Measurements on MoSi2 (high-temperature phase) yield a melting point of 2020 °C. Measurements on Al2O3 (α (sapphire)) yield a melting point of 2050 °C.